Reported measurements

According to lab measurements, UB4 (P4/mbm, ThB4 type) has a melting point of 2495 °C.
In the laboratory, SbFCl4 shows a melting point of 83 °C.
According to lab measurements, Bi2O3 (approximate) has a melting point of 817 °C.
In the laboratory, Cu (electrolytic (ETP) copper, approximate) shows a melting point of 1080 °C.